Laboratory data

formula	band gap (measured) [eV]
C (film, graphene, epitaxial bilayer on SiC, substrate-induced gap)	0.14
CuInSe2 (exciton energy plus 5.1 meV binding energy, Se-annealed, photoluminescence, 4.2 K)	1.05
SnSe2 (approximate value)	1.05
AgBr (indirect, 300 K)	2.44
C (Fd-3m, diamond, single-crystal CVD diamond)	5.47
CuInSe2 (chalcopyrite, approximate, rounded value)	1.0
Ga0.2In0.8As (film, direct, epitaxial single crystal on (100) GaAs, n = 1e17 to 1e18 cm-3, electroreflectance, 300 K)	0.51
Ga2Se3 (defect zincblende)	1.9